| composition | diffusion prefactor D0 [cm²/s], measured |
|---|---|
| Nb0.054Ti0.946 (polycrystal, for Nb, 1223 to 1784 K) | 0.00179 |
| Li2SO4 (face-centred cubic, for Tl, 863 to 1093 K) | 0.00016 |
| Ni (dilute solute, about 1% alloy diffusion couple, for W) | 11.1 |
| Si (intrinsic diffusion, for P) | 4.7 |
| Fe (Im-3m, α, δ, paramagnetic state, for Fe, 1081 to 1765 K) | 2 |
| Fe (polycrystal, α, for K, 773 to 1073 K) | 0.036 |
| Fe (γ, for Se, 1389 to 1601 K) | 0.26 |
| Si (positive vacancy component, for B) | 0.76 |